Reported measurements

composition	Young's modulus (experimental) [GPa]
Fe (Im-3m, bcc)	196.5
Fe2B (293 K)	284.39